Values from experiment

Researchers measured SiO2 (quartz, x-cut, constant electric field) and found that its elastic constant C11 is 86 GPa.
Researchers measured BaSO4 (baryte) and found that its elastic constant C11 is 88.9 GPa.
Researchers measured CuCl (cubic, 298 K) and found that its elastic constant C11 is 45.4 GPa.
When Pb (cubic, 296 K) is measured, the elastic constant C11 is 49.66 GPa.
Researchers measured SiO2 (α-quartz) and found that its elastic constant C11 is 86.7 GPa.
Researchers measured Li (195 K) and found that its elastic constant C11 is 13.45 GPa.
When Zr (hexagonal, 298 K) is measured, the elastic constant C11 is 143.4 GPa.
When MgSiO3 (perovskite, 295 K) is measured, the elastic constant C11 is 515 GPa.
When InP (F-43m, zincblende) is measured, the elastic constant C11 is 102 GPa.
Researchers measured InAs (cubic, 298 K) and found that its elastic constant C11 is 83.3 GPa.
When Zr0.7Nb0.3 (Im-3m, bcc, 300 K) is measured, the elastic constant C11 is 127.2 GPa.
When Mo (Im-3m, bcc, 1273 K) is measured, the elastic constant C11 is 404 GPa.